## ZnTe (acceptor, for excess Te)
Measured results
defect level above the valence band: 7 kcal/mol